Measured properties

C (polycrystal, diamond, CVD diamond, approximate) was studied experimentally, and its linear thermal expansion coefficient equals 1.5 10⁻⁶/K.
S (orthorhombic, along a, 298 K) was studied experimentally, and its linear thermal expansion coefficient equals 71.4 10⁻⁶/K.
As measured, CoO (298 K) is found to have a linear thermal expansion coefficient of 21.4 10⁻⁶/K.
As measured, ZrO2 is found to have a linear thermal expansion coefficient of 8.64 10⁻⁶/K.
Ir (1000 K) was studied experimentally, and its linear thermal expansion coefficient equals 8.4 10⁻⁶/K.
As measured, SiO2 (amorphous, fused silica, mean over range, 93 to 333 K) is found to have a linear thermal expansion coefficient of 0.15 10⁻⁶/K.
CdSe (300 K) was studied experimentally, and its linear thermal expansion coefficient equals 3.8 10⁻⁶/K.
As measured, Sb (298 K) is found to have a linear thermal expansion coefficient of 11.29 10⁻⁶/K.
As measured, AlN (P63mc, wurtzite) is found to have a linear thermal expansion coefficient of 5.3 10⁻⁶/K.
As measured, Zn (in the basal plane, 650 K) is found to have a linear thermal expansion coefficient of 27.9 10⁻⁶/K.
As measured, Al2O3 (R-3c, ceramic, corundum, 298 to 473 K) is found to have a linear thermal expansion coefficient of 7.1 10⁻⁶/K.
TiC (cubic) was studied experimentally, and its linear thermal expansion coefficient equals 6.52 10⁻⁶/K.